Values from experiment

- Co (298 K): saturation magnetisation (experimental) 1.76 T
- BaAl1.6Fe10.4O19 (ceramic, M-type hexaferrite, fields up to 20 kOe, about 96% dense, sintered with 3 wt% Bi2O3): saturation magnetisation (experimental) 0.21891 T
- Ni (saturation flux density, 298 K): saturation magnetisation (experimental) 0.6 T
- CoPt (tetragonal): saturation magnetisation (experimental) 1 T